composition & method & heat capacity [J/(mol K)] \\
\hline
Nd (298 K) & experiment & 28 \\
C (graphite, mean over 0-100 C, 273 to 373 K) & experiment & 8.5 \\
Mg2V2O7 (triclinic, 298 K) & experiment & 203 \\
P4Se3 (α, 298.15 K) & experiment & 166 \\
UO2 (Fm-3m, uraninite, 298.15 K) & experiment & 64 \\
InAs (F-43m, sphalerite, 298.2 K) & experiment & 48 \\
Au (historical 1819 data) & experiment & 25 \\
Ga (I) & experiment & 26 \\
ZnCl2 (271 K) & experiment & 70 \\
SnSe2 (298.15 K) & experiment & 77 \\
PbSO4 (mean over the temperature range, 293 to 323 K) & experiment & 105 \\
Sn (Fd-3m, grey tin, 273 to 293 K) & experiment & 25 \\
Yb (column labelled Cv in source, 298 K) & experiment & 27 \\
Cu (mean over 0 to 100 C, 273 to 373 K) & experiment & 25 \\
Ta2O5 (298.15 K) & experiment & 135 \\
Au2O3 (298 K) & experiment & 114 \\